Laboratory data

Researchers measured Ag0.67Cd0.33 (polycrystal, for Cd, 803 to 1043 K) and found that its diffusion prefactor D0 is 0.24 cm²/s.